Experimental results

## Mg (for Sn, 748 to 903 K)
Measured results
activation energy of diffusion: 150 kJ/mol

## Co2SiO4 (for O)
Measured results
activation energy of diffusion: 456 kJ/mol

## Al0.514Ni0.486 (polycrystal, for In, 1273 to 1623 K)
Measured results
activation energy of diffusion: 237 kJ/mol

## Zr (α, chemical diffusion, for H, 723 to 973 K)
Measured results
activation energy of diffusion: 39.8 kJ/mol

## Cu2O (for Zn, 1173 to 1323 K)
Measured results
activation energy of diffusion: 129.4 kJ/mol

## Zr (chemical diffusion, for Li, 1048 to 1123 K)
Measured results
activation energy of diffusion: 141.2 kJ/mol

## Cu (fcc, for Ni)
Measured results
activation energy of diffusion: 243 kJ/mol

## Pb (Fm-3m, fcc, for Pb, 453 to 602 K)
Measured results
activation energy of diffusion: 108 kJ/mol

## Al2O3 (polycrystal, for Am, 1473 to 1703 K)
Measured results
activation energy of diffusion: 564 kJ/mol

## Fe (Im-3m, α (bcc), for W)
Measured results
activation energy of diffusion: 265 kJ/mol

## LiNbO3 (through Z-cut face, for Tm, along c, 1273 to 1373 K)
Measured results
activation energy of diffusion: 231 kJ/mol

## Ag0.833In0.167 (for Ag, 773 to 1173 K)
Measured results
activation energy of diffusion: 151.9 kJ/mol

## Mo (polycrystal, for W, 2093 to 2453 K)
Measured results
activation energy of diffusion: 569.4 kJ/mol

## Fe (Im-3m, α, for Fe, 1081 to 1157 K)
Measured results
activation energy of diffusion: 239 kJ/mol

## Mg1.84Fe0.16SiO4 (olivine, along [100] and [010], in CO/CO2, prefactor depends on oxygen pressure, for O, 1471 to 1674 K)
Measured results
activation energy of diffusion: 266 kJ/mol

## CaCO3 (R-3c, calcite, hydrothermal, 100 MPa H2O, for O, 673 to 1073 K)
Measured results
activation energy of diffusion: 173 kJ/mol

## Cr0.218Fe0.168Ni0.614 (polycrystal, for Cr, 1298 to 1548 K)
Measured results
activation energy of diffusion: 282.3 kJ/mol

## Zr (α, low-temperature branch, solid solution, for O, 563 to 923 K)
Measured results
activation energy of diffusion: 184.2 kJ/mol

## Ni0.738Co0.262 (60Co tracer, for Co, 853 to 1253 K)
Measured results
activation energy of diffusion: 240.3 kJ/mol

## Ag (for In, 886 to 1209 K)
Measured results
activation energy of diffusion: 170.1 kJ/mol

## Be (for Fe, 973 to 1349 K)
Measured results
activation energy of diffusion: 216 kJ/mol

## Ni (for Ni, 1358 to 1573 K)
Measured results
activation energy of diffusion: 291 kJ/mol

## Cu (fcc, for Co)
Measured results
activation energy of diffusion: 226.14 kJ/mol

## MgO (volume diffusion, extrinsic, for Cr)
Measured results
activation energy of diffusion: 293 kJ/mol